[lab-measured] NbC (Fm-3m, rock salt (B1), maximum over the carbon-deficient composition range): melting point = 3870 K
[lab-measured] CsI: melting point = 894.2 K
[lab-measured] CrSi2 (hexagonal): melting point = 1844 K
[lab-measured] H2SO4: melting point = 283.7 K
[lab-measured] TlBr: melting point = 733.15 K
[lab-measured] Cu2GeS3 (melting or peritectic decomposition): melting point = 1220 K
[lab-measured] Rb: melting point = 311.5 K
[lab-measured] N2 (β (hexagonal)): melting point = 63.2 K
[lab-measured] Pb: melting point = 600.4 K
[lab-measured] BiB3O6: melting point = 999 K
[lab-measured] Am: melting point = 1448 K
[lab-measured] SnBr4 (monoclinic): melting point = 304 K
[lab-measured] In (temperature on IPTS-68 scale): melting point = 429.78 K
[lab-measured] Cu(NO3)2: melting point = 528.15 K
[lab-measured] CeBr3 (Y(OH)3 type): melting point = 1005 K
[lab-measured] Sc2S3: melting point = 2048 K